In the laboratory, Cs5In(P2Se6)2 (tetragonal, calculated from X-ray cell) shows a density of 4.196 g/cm³.
According to lab measurements, Cu9NiSn3 (F-43m, Cu41Sn11 type) has a density of 8.68 g/cm³.
According to lab measurements, Co2Si (Pnma, orthorhombic) has a density of 7.43 g/cm³.
In the laboratory, Al2PO4(OH)3 (augelite, specific gravity) shows a density of 2.7 g/cm³.
In the laboratory, Cu2ZnSiSe4 (orthorhombic, calculated from X-ray cell) shows a density of 5.25 g/cm³.
In the laboratory, NpCl4 (given as specific gravity) shows a density of 4.92 g/cm³.
In the laboratory, VC shows a density of 5.81 g/cm³.
According to lab measurements, Pr2Fe14B (tetragonal) has a density of 7.49 g/cm³.
According to lab measurements, NaBeCaSi2O6F (leucophane) has a density of 2.96 g/cm³.
According to lab measurements, Ca2B14O23(H2O)8 (ginorite) has a density of 2.09 g/cm³.
According to lab measurements, P4O6 (293 K) has a density of 2.136 g/cm³.
In the laboratory, PbO2 (Pbcn, α (columbite type)) shows a density of 9.75 g/cm³.
According to lab measurements, As (cubic (yellow)) has a density of 2.03 g/cm³.
According to lab measurements, Ba(Sc0.5Pa0.5)O3 (perovskite-type) has a density of 6.872 g/cm³.
According to lab measurements, AcFO (cubic, 298 K) has a density of 8.28 g/cm³.
According to lab measurements, Ce2C3 (cubic, 298 K) has a density of 6.9 g/cm³.
According to lab measurements, Fe2S3 (cubic) has a density of 4.246 g/cm³.
In the laboratory, Rb2ZnSn2S6 (monoclinic, calculated from X-ray cell, 183 K) shows a density of 3.569 g/cm³.
In the laboratory, Ca(UO2AsO4)2(H2O)10 (uranospinite) shows a density of 3.45 g/cm³.
According to lab measurements, ZnGa2O4 (Fd-3m, spinel) has a density of 6.08 g/cm³.
According to lab measurements, (H3O)Ce(SO4)2(H2O) (P21/c) has a density of 3.12 g/cm³.
In the laboratory, NpCl3 shows a density of 5.58 g/cm³.
In the laboratory, AgFeO2 (R-3m, delafossite) shows a density of 6.39 g/cm³.
According to lab measurements, C (amorphous, film, tetrahedral amorphous carbon (ta-C), mass selected ion beam deposited, about 90% sp3, under 9 at% H) has a density of 3 g/cm³.
In the laboratory, NH4Cl (Fm-3m, β, NaCl type, 523 K) shows a density of 1.266 g/cm³.
In the laboratory, Cu (given as specific gravity) shows a density of 8.93 g/cm³.
In the laboratory, Rb2O2 shows a density of 3.6 g/cm³.
In the laboratory, CuCr2O4 (tetragonal) shows a density of 5.4 g/cm³.
According to lab measurements, NH3OHCl (P21/c) has a density of 1.67 g/cm³.
According to lab measurements, NaAlSi2O6(H2O) (Ia-3d, analcite, X-ray density, 298 K) has a density of 2.258 g/cm³.
According to lab measurements, Ba (293 K) has a density of 3.65 g/cm³.
According to lab measurements, HgSe (F-43m, zincblende) has a density of 8.24 g/cm³.